Values from experiment

Mg2SiO4 (β, isothermal, 300 K) was studied experimentally, and its bulk modulus equals 172.6 GPa.

As measured, YBa2Cu3O6.6 (Birch fit at low pressure with B' = 47) is found to have a bulk modulus of 100 GPa.

As measured, AlPO4 (berlinite, isothermal, pressure derivative assumed 4) is found to have a bulk modulus of 36 GPa.

As measured, AlN (Fm-3m, rock-salt, high-pressure phase, zero-pressure value) is found to have a bulk modulus of 221 GPa.

Mg3Al2Si3O12 (pyrope, garnet, isothermal, converted from acoustic velocities) was studied experimentally, and its bulk modulus equals 175 GPa.

Cr (Im-3m, bcc, derived from single-crystal elastic constants, 298 K) was studied experimentally, and its bulk modulus equals 152.3 GPa.

As measured, NiO (Fm-3m, bunsenite, adiabatic, compression data refitted with Birch-Murnaghan equation) is found to have a bulk modulus of 195 GPa.

Nb (bcc) was studied experimentally, and its bulk modulus equals 170.3 GPa.

As measured, Co (polycrystal, 298 K) is found to have a bulk modulus of 187 GPa.

Ta (Im-3m, bcc) was studied experimentally, and its bulk modulus equals 194 GPa.

As measured, Pb0.9823Tl0.0177 (from single-crystal elastic constants, 296 K) is found to have a bulk modulus of 44.5 GPa.

As measured, Ti2GeC (P63/mmc, 298 K) is found to have a bulk modulus of 211 GPa.

Mg0.4Fe1.6SiO4 (Fd-3m, spinel (ringwoodite), anhydrous, K' fixed at 4.8) was studied experimentally, and its bulk modulus equals 205 GPa.

As measured, Pd (face-centered cubic) is found to have a bulk modulus of 180.8 GPa.

Ca3Fe2Si3O12 (andradite, natural sample, K' fixed at 4, 300 K) was studied experimentally, and its bulk modulus equals 159 GPa.

Fe2SiO4 (Fd-3m, spinel, isothermal, K' fixed at 4) was studied experimentally, and its bulk modulus equals 196 GPa.

Al68.7Pd21.7Mn9.6 (quasicrystal) was studied experimentally, and its bulk modulus equals 129 GPa.

Fe (isothermal, 298 K) was studied experimentally, and its bulk modulus equals 171.11 GPa.

As measured, GeO2 (P3121, α-quartz) is found to have a bulk modulus of 39.1 GPa.

As measured, SrTiO3 (perovskite, adiabatic aggregate value) is found to have a bulk modulus of 174 GPa.

As measured, YOs4P12 (Im-3, filled skutterudite) is found to have a bulk modulus of 189 GPa.

Ho2O3 (C-type cubic, B0' = 4) was studied experimentally, and its bulk modulus equals 178 GPa.

C60 (sc, orientational glass, mainly pentagon-oriented molecules, average of measurements, 70 K) was studied experimentally, and its bulk modulus equals 14.2 GPa.

As measured, Al2SiO5 (P-1, powder, kyanite, isothermal; pressure derivative assumed between 2 and 6) is found to have a bulk modulus of 183 GPa.

YbAl2 (approximate value) was studied experimentally, and its bulk modulus equals 47.5 GPa.

As measured, VN (Fm-3m, film, B1, film on MgO substrate) is found to have a bulk modulus of 268 GPa.

PbI2 (P-3m1, CdI2 type, isothermal, Hill average of single-crystal elastic constants, 298 K) was studied experimentally, and its bulk modulus equals 14.71 GPa.

As measured, Al2O3 (adiabatic, 298 K) is found to have a bulk modulus of 255.07 GPa.

MnS2 (hauerite) was studied experimentally, and its bulk modulus equals 76 GPa.

As measured, VI2 is found to have a bulk modulus of 27.4 GPa.

MgGeO3 (C2/c, powder, high-clinoenstatite, Birch-Murnaghan fit with K' fixed at 4, 298 K) was studied experimentally, and its bulk modulus equals 127 GPa.

As measured, Al is found to have a bulk modulus of 77.7 GPa.